Measurements on Si (acceptor, substitutional, for Au) yield a defect level above the valence band of 0.61 eV.
Measurements on FeSi2 (ceramic, low-temperature semiconducting phase, acceptor, Fe0.94Mn0.06Si2, high purity, for Mn, 200 to 500 K) yield a defect level above the valence band of 0.1 eV.
Measurements on SiC (P63mc, 6H, acceptor, first of two levels, thermal ionisation energy, for Be) yield a defect level above the valence band of 0.4 eV.
By experiment, one obtains for Si (donor, substitutional, for Pd) a defect level above the valence band of 0.31 eV.
By experiment, one obtains for Ge (Sb co-doped, Sb below Zn concentration, for Zn) a defect level above the valence band of 0.035 eV.
Measurements on ZnSe (Cr2+/Cr+ charge transition, Franck-Condon energy given separately, for Cr) yield a defect level above the valence band of 1.93 eV.
Measurements on GaAs (F-43m, acceptor, for Ge) yield a defect level above the valence band of 0.04 eV.
By experiment, one obtains for Si (second Au level, for Au) a defect level above the valence band of 0.62 eV.